formula	superconducting temperature (experimental) [K]
In (I4/mmm, A6)	3.41
SnMo6S8	14.2
NbC (cubic)	12
La1.7Nd0.1Sr0.2CuO4 (onset, nominal oxygen content)	35
TmNi2B2C	10.5
Ca0.85La0.15FeAs2 (112 type, monoclinic)	35
DyMo6Se8 (R-3, Chevrel phase, rhombohedral)	5.8
SrPd2Ge2 (I4/mmm, ThCr2Si2 type)	3.04
Nb (zero field)	9.5
URu2Si2 (I4/mmm, ThCr2Si2 type)	1.31
Ta25Nb35Hf10Re10Ti20 (Im-3m, bcc, arc-melted, nominal composition)	3.62
PrV2Al20 (Fd-3m, CeCr2Al20 type, ambient pressure, in multipole ordered state)	0.05
Nb0.025Ti0.975 (arc-melted, not annealed)	2
ErRh4B4	8.5
Bi2Sr2Ca3Cu4O12 (film, 2234, sputtered layer-by-layer, postannealed in O2)	90
Al (EPT-76 temperature scale)	1.1796
NbSe2	6.7
Zr70Pd30 (amorphous, melt-extracted ribbon)	2.53
V3Si0.2Sn0.8 (Pm-3n, Cr3Si type)	6.4
Tl2Ba2Ca2Cu3O10 (Tl-2223)	128
Ge13Rh4Sc3 (cP40 (Pr3Rh2Sn13 type))	1.9
LuIr2 (Fd-3m, C15)	2.9
Bi2Sr2CuO6 (approximate)	10
PdBiSe (pyrite type)	1
V	5.35
PbTa3 (Pm-3n, A15, formed under high pressure and temperature)	17
HgBa2Ca2Cu3O8.37 (Hg-1223, tetragonal, optimum oxygen doping)	134
Nb21S8	4.1
La (β, zero field, approximate)	5.95
Al (amorphous, approximate, strongly disordered)	5.8
Ru1.1Sn3.1Y	1.3
NaMo6S8 (R-3, Chevrel phase, rhombohedral)	4.2